Values from experiment

[measured] NaCl (Fm-3m, NaCl structure, 298 K): bulk modulus = 25 GPa
[measured] Al5.1Li3Cu (icosahedral quasicrystal, 298 K): bulk modulus = 56 GPa
[measured] NaCl (0 K): bulk modulus = 27 GPa
[measured] Zr2.86(N0.88O0.12)4 (I-43d, cubic, Th3P4 type, third-order Birch-Murnaghan fit, B' free, 298 K): bulk modulus = 219 GPa
[measured] ZrO2 (OI): bulk modulus = 290 GPa
[measured] Gd (hcp): bulk modulus = 35 GPa
[measured] Si (adiabatic, from measured elastic constants, 298 K): bulk modulus = 98 GPa
[measured] Bi (trigonal, Reuss value derived from single-crystal elastic constants, 293 K): bulk modulus = 34 GPa